## Ni0.758Fe0.219Mo0.023 (75.5Ni-20.8Fe-3.7Mo by weight, slowly cooled)
Lab-measured results
Curie temperature: 440 °C

## Fe3O4 (magnetite)
Lab-measured results
Curie temperature: 585 °C

## Fe0.7Co0.3
Lab-measured results
Curie temperature: 950 °C

## Mn3.2Zn0.8N (Mn4N type, approximate value)
Lab-measured results
Curie temperature: -110 °C

## Ni0.78Fe0.22 (approximate composition, typical value)
Lab-measured results
Curie temperature: 600 °C

## Fe3C (Pnma, cementite, nominal 25 at% C, synthesised at 1 GPa)
Lab-measured results
Curie temperature: 187 °C

## UGa2 (Cmmm, α)
Lab-measured results
Curie temperature: -148 °C

## Fe0.908S (P63/mmc, NiAs type, 52.4 at.% S)
Lab-measured results
Curie temperature: 270 °C